Experimental results

compound & method & diffusion prefactor D0 [cm²/s] \\
\hline
Tl (α, hexagonal, for Tl, in the basal plane, 420 to 500 K) & experiment & 0.4 \\
Fe0.9016Mn0.0984 (polycrystal, fcc, for Ni) & experiment & 0.13 \\
Ag0.92Au0.08 (for Ag, 927 to 1218 K) & experiment & 0.52 \\
Tl (for Tl, along c) & experiment & 0.4 \\
Pb (for Au) & experiment & 0.0041 \\
Nb (for C, 2193 to 2613 K) & experiment & 0.026 \\
AuZn (β', for Zn, 701 to 923 K) & experiment & 1.9 \\
InAs (bulk section of profile, for Au, 873 to 1163 K) & experiment & 0.0058 \\
Bi2Te3 (C33, for Cu, in the basal plane, 298 to 573 K) & experiment & 0.0034 \\
Si (amorphous, film, hydrogenated a-Si:H, deposited at 25 C, approximate, for H) & experiment & 100 \\
Fe (polycrystal, for Co, 1233 to 1493 K) & experiment & 0.029 \\
Mo (for Co, 2123 to 2623 K) & experiment & 18 \\